{"formula": "KO2 (IV)", "source": "experimental", "Curie-Weiss temperature [K]": 2.3}
{"formula": "Er0.58Au0.42 (amorphous)", "source": "experimental", "Curie-Weiss temperature [K]": 10}
{"formula": "Fe2O3 (amorphous, film, sample with Néel temperature 80 K)", "source": "experimental", "Curie-Weiss temperature [K]": -200}
{"formula": "PrPt2Si2", "source": "experimental", "Curie-Weiss temperature [K]": 7}
{"formula": "YbFe4Al8 (I4/mmm, ThMn12 type)", "source": "experimental", "Curie-Weiss temperature [K]": 62}
{"formula": "TbRhIn5 (along [001])", "source": "experimental", "Curie-Weiss temperature [K]": -9.2}
{"formula": "GdInCu4", "source": "experimental", "Curie-Weiss temperature [K]": -45}
{"formula": "CoCl2", "source": "experimental", "Curie-Weiss temperature [K]": 38}
{"formula": "Co (fit over 1514-1576 K)", "source": "experimental", "Curie-Weiss temperature [K]": 1422}
{"formula": "CsCr0.96Al0.04F4 (P-62m, polycrystal, Curie-Weiss fit above 250 K)", "source": "experimental", "Curie-Weiss temperature [K]": -142}
{"formula": "CuCl2(H2O)2 (orthorhombic, from susceptibility above the Néel point)", "source": "experimental", "Curie-Weiss temperature [K]": -5}
{"formula": "GdAs (Fm-3m, NaCl type)", "source": "experimental", "Curie-Weiss temperature [K]": -12}
{"formula": "PrCo4B (modified Curie-Weiss fit with Pauli term)", "source": "experimental", "Curie-Weiss temperature [K]": 462}
{"formula": "Np3As4", "source": "experimental", "Curie-Weiss temperature [K]": 83}
{"formula": "Ho2O3", "source": "experimental", "Curie-Weiss temperature [K]": -14}
{"formula": "HoAl3", "source": "experimental", "Curie-Weiss temperature [K]": -26}
{"formula": "Dy2Sn2O7 (Fd-3m, pyrochlore)", "source": "experimental", "Curie-Weiss temperature [K]": 1.7}
{"formula": "Co", "source": "experimental", "Curie-Weiss temperature [K]": 1420}
{"formula": "CoVO3 (ilmenite type, triclinic, corrected for atomic diamagnetism)", "source": "experimental", "Curie-Weiss temperature [K]": -22}
{"formula": "UO2 (Curie-Weiss fit to susceptibility, about 80-298 K)", "source": "experimental", "Curie-Weiss temperature [K]": -220}
{"formula": "LiV2O4 (Fd-3m, spinel, fit with constant chi0 term)", "source": "experimental", "Curie-Weiss temperature [K]": -63}
{"formula": "CeCo4B (P6/mmm, CeCo4B type)", "source": "experimental", "Curie-Weiss temperature [K]": 292}
{"formula": "LiCrO2 (R-3m, ordered NaCl type)", "source": "experimental", "Curie-Weiss temperature [K]": -600}
{"formula": "GdH2 (polycrystal)", "source": "experimental", "Curie-Weiss temperature [K]": 3}